Experimental results

When Al4Si4O10(OH)8 (kaolinite 1Tc) is measured, the unit cell is a = 5.15 Å, b = 8.92 Å, c = 7.38 Å.
Researchers measured Ba7Nb4MoO20 (P-3m1, powder, 7H polytype, hydrated, 298 K) and found that its unit cell is a = 5.866 Å, c = 16.533 Å.
Researchers measured BaCuF4 (BaZnF4 type) and found that its unit cell is a = 5.551 Å, b = 13.972 Å, c = 4.476 Å.
Researchers measured InN (F-43m, zincblende) and found that its unit cell is a = 4.97 Å.
When Fe4SiO5(OH)4 (cronstedtite) is measured, the unit cell is a = 5.49 Å, b = 9.52 Å.
When HgO (hexagonal, HgS type) is measured, the unit cell is a = 3.578 Å, c = 8.685 Å.
When NiCr2O4 (Fd-3m, spinel) is measured, the unit cell is a = 8.316 Å.
Researchers measured La2O2S2 and found that its unit cell is a = 13.215 Å, b = 5.943 Å, c = 5.938 Å.
Researchers measured Sm (R-3m, α, rhombohedral, hexagonal cell, 297 K) and found that its unit cell is a = 3.629 Å, c = 26.207 Å.
When InAsO4(H2O)2 (orthorhombic, axis setting with b < c < a) is measured, the unit cell is c = 10.341 Å.
When NiAl0.62Fe1.38O4 (spinel) is measured, the unit cell is a = 8.25 Å.
Researchers measured As2Te3 (monoclinic) and found that its unit cell is a = 14.339 Å, b = 4.006 Å, c = 9.873 Å.
Researchers measured SiC (84R, hexagonal axes) and found that its unit cell is a = 3.079 Å, c = 211.543 Å.
Researchers measured ThS2 (orthorhombic) and found that its unit cell is b = 7.264 Å, c = 8.617 Å.
When K2Co2(SO4)3 (P213, langbeinite) is measured, the unit cell is a = 9.929 Å.
When NaCa2Fe5Si7AlO22(OH)2 (ferroedenite) is measured, the unit cell is a = 9.999 Å, b = 18.217 Å, c = 5.314 Å.
Researchers measured NdAl3(BO3)4 and found that its unit cell is a = 9.342 Å, c = 7.307 Å.
When Tl5Te3 (I4/m) is measured, the unit cell is a = 8.917 Å, c = 12.613 Å.
When NaNb3O8 (powder, orthorhombic) is measured, the unit cell is a = 12.344 Å, b = 37.121 Å.
When LiYbS2 (R-3m, α-NaFeO2 type) is measured, the unit cell is a = 3.842 Å, c = 18.54 Å.
When Ca2SiO4 (γ) is measured, the unit cell is a = 5.076 Å.
Researchers measured NpAs (Fm-3m, NaCl type) and found that its unit cell is a = 5.837 Å.
When CdAl2S4 (tetragonal) is measured, the unit cell is c = 10.32 Å.
When ZrSiO4 (I41/amd, zircon) is measured, the unit cell is c = 5.982 Å.